Task: give the experimental result for NdS2.
Answer: density 5.36 g/cm³

Task: give the experimental result for SnO2 (P42/mnm, cassiterite).
Answer: density 6.995 g/cm³

Task: give the experimental result for Ag3AsS3 (proustite).
Answer: density 5.5 g/cm³

Q: What density has been measured for PbMo6S8 (Chevrel)?
A: 6.18 g/cm³.